[lab-measured] Cd6V2Se5O21 (monoclinic): unit cell = a = 15.301 Å, b = 5.437 Å, c = 23.816 Å